Measured properties

composition, source, Néel temperature [K]
Ni0.995S (approximate), experimental, 217
Ho (hcp), experimental, 135